Laboratory data

Zn(H2PO4)2(H2O)2 was studied experimentally, and its unit cell equals a = 7.27 Å, b = 9.9 Å, c = 5.33 Å.
As measured, KAlSi3O8 (orthoclase) is found to have a unit cell of a = 8.56 Å, b = 12.96 Å, c = 7.21 Å.
As measured, K3Li2Nb5O15 (tungsten bronze, Nb-rich crystal) is found to have a unit cell of a = 12.5 Å, c = 3.97 Å.
Cu2ZnSiS4 (orthorhombic) was studied experimentally, and its unit cell equals c = 6.14 Å.
As measured, NH4MgPO4(H2O)6 (struvite) is found to have a unit cell of a = 6.98 Å, b = 6.1 Å, c = 11.2 Å.
As measured, Te4(MoOCl4)2 is found to have a unit cell of a = 11.93 Å, b = 6.84 Å, c = 10.5 Å.
As measured, Fe5HO8(H2O)4 (ferrihydrite) is found to have a unit cell of a = 2.96 Å, c = 9.37 Å.
Y0.05Mo0.05Er0.1Bi0.8O1.575 (Fm-3m, ceramic, δ (face-centred cubic), 298 K) was studied experimentally, and its unit cell equals a = 5.54 Å.
Ni3S2 (α (low temperature, hR5)) was studied experimentally, and its unit cell equals a = 5.73 Å.
NiZr2 (cubic) was studied experimentally, and its unit cell equals a = 12.18 Å.
As measured, LiCl (298 K) is found to have a unit cell of a = 5.14 Å.
As measured, Ca3Si3O9 (wollastonite, C-1 cell setting) is found to have a unit cell of a = 10.1 Å, b = 11.05 Å, c = 7.3 Å.
Cu1.8Mo6S8 was studied experimentally, and its unit cell equals a = 9.55 Å, c = 10.22 Å.
TaC0.99 (Fm-3m, B1) was studied experimentally, and its unit cell equals a = 4.46 Å.
Pd3.5O4 (Pm-3n, NaxPt3O4 type) was studied experimentally, and its unit cell equals a = 5.76 Å.
As measured, CrBe2 (P63/mmc, MgZn2 type (C14)) is found to have a unit cell of a = 4.26 Å, c = 6.99 Å.